Experimental results

According to lab measurements, RbBr has a melting point of 689 °C.